Reported measurements

In the laboratory, Rb2S shows a density of 2.913 g/cm³.
In the laboratory, GaSb (F-43m, zincblende, 300 K) shows a density of 5.63 g/cm³.
According to lab measurements, B (β tetragonal, 293 K) has a density of 2.396 g/cm³.
According to lab measurements, Cu (at 273 or 293 K) has a density of 8.96 g/cm³.
In the laboratory, HgI2 (α (red, tetragonal)) shows a density of 6.37 g/cm³.
In the laboratory, TiO2 (P42/mnm, rutile, average for mineral) shows a density of 4.2 g/cm³.
In the laboratory, MgSO4(H2O) (kieserite, specific gravity of natural mineral) shows a density of 2.6 g/cm³.
In the laboratory, Ba5(PO4)3OH (P63/m, apatite, X-ray density) shows a density of 4.735 g/cm³.
In the laboratory, PbS (galena, mineral, from specific gravity) shows a density of 7.5 g/cm³.
In the laboratory, CaF2 (Fm-3m, fluorite, approximate specific gravity of mineral) shows a density of 3.1 g/cm³.
In the laboratory, Na2O2 shows a density of 2.61 g/cm³.
In the laboratory, Au (293 K) shows a density of 19.2 g/cm³.
In the laboratory, Ti4AlN3 (polycrystal, under 1 vol% TiN) shows a density of 4.6 g/cm³.
According to lab measurements, S (α (rhombic), 293 K) has a density of 2.07 g/cm³.
According to lab measurements, Sn12Sb2Te15 (cubic, quenched metastable high-temperature phase) has a density of 6.411 g/cm³.
In the laboratory, CuTb3SnS7 (hexagonal) shows a density of 5.79 g/cm³.
In the laboratory, Ho (initial density of shock samples) shows a density of 8.73 g/cm³.
In the laboratory, InAs (F-43m, sphalerite) shows a density of 5.66 g/cm³.
In the laboratory, CsLaGeS4 (orthorhombic, calculated from X-ray cell, 100 K) shows a density of 3.938 g/cm³.
According to lab measurements, SiO2 (amorphous, transparent silica glass, 300 K) has a density of 2.22 g/cm³.
In the laboratory, GaSeI shows a density of 4.23 g/cm³.
According to lab measurements, Al6Si2O13 (ceramic, mullite, hot-pressed at 1630 C, very dense, few pores, trace glass phase) has a density of 3.17 g/cm³.
According to lab measurements, Al (573 K) has a density of 2.65 g/cm³.
According to lab measurements, Sr2ZnGe2OS6 (tetragonal, X-ray density) has a density of 3.588 g/cm³.